Experimental results

Task: give the experimental result for GaN (film, effective, converse effect, CVD film).
Answer: piezoelectric coefficient d33 2.8 pC/N

Q: What piezoelectric coefficient d33 has been measured for Ba0.92Ca0.08TiO3 (ceramic, poled ceramic, 298 K)?
A: 140 pC/N.

Task: give the experimental result for AgGaGe2.2S1.6Se4.8 (effective coefficient, 352 K).
Answer: piezoelectric coefficient d33 30 pC/N

Task: give the experimental result for Bi0.9La0.1FeO3 (ceramic).
Answer: piezoelectric coefficient d33 41 pC/N

Q: What piezoelectric coefficient d33 has been measured for Bi0.5Na0.5TiO3 (film)?
A: 25 pC/N.

Q: What piezoelectric coefficient d33 has been measured for BiFeO3 (approximate typical value)?
A: 50 pC/N.

Task: give the experimental result for K0.5Na0.5NbO3 (ceramic, perovskite, annealed 800 C for 2 h).
Answer: piezoelectric coefficient d33 47 pC/N

Task: give the experimental result for K0.95Li0.05Ta0.40Nb0.60O3 (approximate value, poled along [001]).
Answer: piezoelectric coefficient d33 600 pC/N

Q: What piezoelectric coefficient d33 has been measured for (K0.5Na0.5NbO3)0.95(BaTiO3)0.05 (ceramic)?
A: 225 pC/N.

Q: What piezoelectric coefficient d33 has been measured for K0.5Bi0.5TiO3 (P4mm, ceramic, tetragonal perovskite, processed with excess Bi2O3)?
A: 101 pC/N.

Task: give the experimental result for PbZr0.535Ti0.465O3 (ceramic, poled, near morphotropic phase boundary).
Answer: piezoelectric coefficient d33 200 pC/N

Q: What piezoelectric coefficient d33 has been measured for BaTiO3 (ceramic, tetragonal perovskite, polarized ceramic, 298 K)?
A: 190 pC/N.

Q: What piezoelectric coefficient d33 has been measured for Bi3.7469Nd0.2498Ti2.99V0.01O12 (ceramic, hot-forged, grain-oriented, poled)?
A: 29 pC/N.

Q: What piezoelectric coefficient d33 has been measured for BaTiO3 (ceramic, spark plasma sintered, approximate)?
A: 410 pC/N.

Task: give the experimental result for Pb(Mn0.3333Nb0.6667)0.07(Ni0.3333Nb0.6667)0.10(Zr0.5Ti0.5)0.83O3 (ceramic).
Answer: piezoelectric coefficient d33 386 pC/N

Q: What piezoelectric coefficient d33 has been measured for Pb(Zr0.52Ti0.48)O3 (film, perovskite, 1.1 um film on soda lime glass, annealed at 600 C)?
A: 120 pC/N.

Task: give the experimental result for K0.5Na0.5NbO3 (ceramic, approximate).
Answer: piezoelectric coefficient d33 80 pC/N

Task: give the experimental result for BaTiO3 (ceramic, poled ceramic, effective value).
Answer: piezoelectric coefficient d33 190 pC/N

Q: What piezoelectric coefficient d33 has been measured for Ba0.9Ce0.1Bi8Ti7O27 (ceramic, Aurivillius intergrowth)?
A: 21 pC/N.

Q: What piezoelectric coefficient d33 has been measured for Bi0.4852Na0.426K0.0592Ba0.0296TiO3 (ceramic, perovskite, poled)?
A: 190 pC/N.

Task: give the experimental result for BaTiO3 (P4mm, tetragonal, 298 K).
Answer: piezoelectric coefficient d33 191 pC/N

Q: What piezoelectric coefficient d33 has been measured for K0.5Na0.5NbO3?
A: 132 pC/N.

Task: give the experimental result for BaTiO3 (ceramic, poled).
Answer: piezoelectric coefficient d33 190 pC/N

Task: give the experimental result for ZnO (hexagonal (6mm)).
Answer: piezoelectric coefficient d33 12 pC/N

Q: What piezoelectric coefficient d33 has been measured for Bi0.5Na0.35K0.1Li0.05TiO3 (ceramic)?
A: 216 pC/N.

Q: What piezoelectric coefficient d33 has been measured for Pb0.94Sr0.05La0.01(Zr0.58Ti0.42)O3 (ceramic, perovskite, poled, 97-98% dense)?
A: 427 pC/N.

Task: give the experimental result for Ba(NO2)2(H2O) (hexagonal).
Answer: piezoelectric coefficient d33 3.3 pC/N

Task: give the experimental result for AlN (representative bulk value).
Answer: piezoelectric coefficient d33 5.5 pC/N

Q: What piezoelectric coefficient d33 has been measured for ((Na0.5K0.5)(Nb0.93Sb0.07)O3)0.96(BaZrO3)0.02((Bi0.5Ag0.5)ZrO3)0.02 (ceramic, 001-textured, F001 98%)?
A: 805 pC/N.

Q: What piezoelectric coefficient d33 has been measured for LiTaO3?
A: 5.7 pC/N.

Task: give the experimental result for Pb(Zr0.53Ti0.47)O3 (ceramic, poled, doped with 0.5 wt% Nb2O5, 6% porosity).
Answer: piezoelectric coefficient d33 220 pC/N

Task: give the experimental result for Bi6.25La0.75Ti4NbO21 (ceramic).
Answer: piezoelectric coefficient d33 17 pC/N